AlSb (extrapolated to 0 K from electrical measurements, conductivity and Hall effect) was studied experimentally, and its band gap equals 1.65 eV.